Values from experiment

Q: What work function has been measured for Al ((111) face)?
A: 4.2 eV.

Task: give the experimental result for RuO2.
Answer: work function 5.1 eV